{"formula": "NH4SO3NH2 (specific gravity 60/60 F)", "source": "measured", "density [g/cm³]": 1.8}
{"formula": "SiC (alpha, 300 K)", "source": "measured", "density [g/cm³]": 3.2}
{"formula": "SiC (platelets)", "source": "measured", "density [g/cm³]": 3.2}
{"formula": "BeI2 (P4/nbm, tetragonal)", "source": "measured", "density [g/cm³]": 4.3}
{"formula": "Ba2NaNb5O15 (orthorhombic, 298 K)", "source": "measured", "density [g/cm³]": 5.4}
{"formula": "Pb (polycrystal, rod)", "source": "measured", "density [g/cm³]": 11}
{"formula": "MoNbHfZrTi (bcc)", "source": "measured", "density [g/cm³]": 8.7}
{"formula": "Sr10(GeO4)3(SO4)3F2 (hexagonal, calculated from lattice parameters)", "source": "measured", "density [g/cm³]": 4.3}
{"formula": "CaAl4O7 (monoclinic, theoretical (full) density)", "source": "measured", "density [g/cm³]": 2.9}
{"formula": "BaAl2(CO3)2(OH)4(H2O)3 (hydrodresserite, calculated from X-ray cell)", "source": "measured", "density [g/cm³]": 2.8}
{"formula": "Ca2ZnSi2O7 (hardystonite, natural mineral with minor Mg, Mn, Fe)", "source": "measured", "density [g/cm³]": 3.4}
{"formula": "Hg5In2Te8 (cubic, sphalerite type, calculated from lattice parameter)", "source": "measured", "density [g/cm³]": 7.4}
{"formula": "FeWO4 (ferberite)", "source": "measured", "density [g/cm³]": 7.4}
{"formula": "CaBr2(H2O)6", "source": "measured", "density [g/cm³]": 2.2}
{"formula": "Th2Se5 (P42/nmc, tetragonal, directly measured, not X-ray)", "source": "measured", "density [g/cm³]": 8.2}
{"formula": "SbSeI (Pnma, 298 K)", "source": "measured", "density [g/cm³]": 5.9}